Experimental results

Si3N4 (ceramic, sintered, density 3.18 g/cm3, 296 K) | measured | Poisson's ratio 0.24
Si3N4 (ceramic, hexagonal, AS800 commercial grade with elongated grains, from average longitudinal and transverse lattice strains, 1648 K) | measured | Poisson's ratio 0.32
Ta (bcc) | measured | Poisson's ratio 0.34
Ne (fcc, load along [110], transverse strain along [1-10]; from measured elastic constants, along [110], 4.7 K) | measured | Poisson's ratio -0.13
Fe3O4 (polycrystal, cubic, polycrystal average from single-crystal data, 293 K) | measured | Poisson's ratio 0.26
EuF2 (Fm-3m, fluorite, Hill average, 300 K) | measured | Poisson's ratio 0.29
Y3Al5O12 (laser rod material) | measured | Poisson's ratio 0.25
Ta (cubic, 298 K) | measured | Poisson's ratio 0.34